Experimental results

| formula | saturation magnetostriction [10⁻⁶], measured |
|---|---|
| Fe62Co19Ga19 (polycrystal, bulk, nearly random grains) | 13 |
| Ni (fcc, saturation, along [111], 298 K) | -28.7 |
| Ni0.482Fe0.518 (cooled at 1.2 C/h, more nearly ordered, along [100], 298 K) | 7.4 |
| Ni (fcc, along [100], 298 K) | -66 |
| Fe0.362Co0.638 | 90 |
| Co0.599Ni0.401 (polycrystal, 40 wt% Ni) | -6 |
| Tb0.5Zn0.5 (below Curie temperature of 180 K) | 5500 |
| Fe3O4 (along [111], 298 K) | 77.6 |